Measured properties

## Ba3Co1.35Zn0.65Fe24O41 (hexagonal)
Lab-measured results
Curie temperature: 390 °C

## MnCr2O4
Lab-measured results
Curie temperature: -230 °C